By experiment, one obtains for Pb9Sb22S42 (zinkenite) a density of 5.34 g/cm³.